Values from experiment

| compound | defect level below the conduction band [eV], lab-measured |
|---|---|
| InP (for Ti) | 0.63 |
| Ge (double acceptor, A2- state, for Fe) | 0.27 |